Researchers measured ZnO (in the basal plane) and found that its electron mobility is 150 cm²/(V s).

Researchers measured GaAs (minority carriers, p-type, doping above 1e18 cm-3) and found that its electron mobility is 1000 cm²/(V s).

When ZnO (film, Zr-doped, polycrystalline, sputtered, highest value, Hall) is measured, the electron mobility is 24 cm²/(V s).

Researchers measured Pb0.97Cd0.03Se (6e+19 carriers per cm³, face-centred cubic, n-type, 1% Sb-doped, Hall, 298 K) and found that its electron mobility is 125 cm²/(V s).

When GaAs (sphalerite, 298 K) is measured, the electron mobility is 8800 cm²/(V s).

When Al0.25Ga0.25In0.5P (1e+18 carriers per cm³, n-type, Se-doped, 300 K) is measured, the electron mobility is 600 cm²/(V s).

When Si (Fd-3m, diamond, 298 K) is measured, the electron mobility is 1400 cm²/(V s).

When CdS0.83Te0.17 (film, 1.9e+16 carriers per cm³, n-type, co-sputtered film, Hall) is measured, the electron mobility is 4.3 cm²/(V s).

Researchers measured Hg0.783Cd0.217Te (film, 1.3e+15 carriers per cm³, n-type, In-doped MBE layer; temperature not stated for mobility (lifetime quoted at 80 K)) and found that its electron mobility is 160000 cm²/(V s).

Researchers measured In2O3 (film, 1.5e+20 carriers per cm³, undoped, sprayed film) and found that its electron mobility is 43 cm²/(V s).

Researchers measured GaN (bulk) and found that its electron mobility is 1300 cm²/(V s).

Researchers measured Ga0.47In0.53As (film, 2e+15 carriers per cm³, n-type, undoped LPE layer, 300 K) and found that its electron mobility is 13800 cm²/(V s).

When ZnO (film, 5.8e+17 carriers per cm³, n-type, annealed at 850 C in oxygen, in the basal plane, Hall, 300 K) is measured, the electron mobility is 61 cm²/(V s).

When Ge (273 K) is measured, the electron mobility is 4200 cm²/(V s).

Researchers measured GaAs (film, high-purity epitaxial, before conducting inhomogeneities introduced, Hall, 77 K) and found that its electron mobility is 150000 cm²/(V s).

When CdTe (approximate value, 300 K) is measured, the electron mobility is 1000 cm²/(V s).

Researchers measured Si (lightly doped, approximate, read from a graph, 298 K) and found that its electron mobility is 1400 cm²/(V s).

When InAs (sphalerite, 298 K) is measured, the electron mobility is 33000 cm²/(V s).

Researchers measured Ga2O3 (C2/m, film, 2.9e+16 carriers per cm³, β, unintentionally doped, homoepitaxial (010) MOCVD, Hall, 300 K) and found that its electron mobility is 150 cm²/(V s).

When As2Te3 (300 K) is measured, the electron mobility is 170 cm²/(V s).

When Si (Fd-3m, diamond, lattice mobility, 300 K) is measured, the electron mobility is 1420 cm²/(V s).

When ZnO (film, 5.9e+20 carriers per cm³, Al-doped, n-type, Hall) is measured, the electron mobility is 17 cm²/(V s).

When In2O3 (film, Mo-doped, reactively evaporated) is measured, the electron mobility is 130 cm²/(V s).

When InP (film, 5.1e+14 carriers per cm³, undoped, 3 um GSMBE layer, Hall, 77 K) is measured, the electron mobility is 62600 cm²/(V s).

When GaAs (F-43m, zinc blende, 300 K) is measured, the electron mobility is 9000 cm²/(V s).

Researchers measured SiC (6H, along c) and found that its electron mobility is 80 cm²/(V s).

Researchers measured GaAs (semi-insulating, Cr-doped, Hall, 296 K) and found that its electron mobility is 4200 cm²/(V s).

When Ge (purest material available, 300 K) is measured, the electron mobility is 3950 cm²/(V s).

When ZnSe is measured, the electron mobility is 200 cm²/(V s).

Researchers measured CdAs2 (tetragonal, along c, 300 K) and found that its electron mobility is 400 cm²/(V s).

When ZnTe (ZnS type) is measured, the electron mobility is 300 cm²/(V s).

Researchers measured GaAs (modestly doped, drift, 300 K) and found that its electron mobility is 8000 cm²/(V s).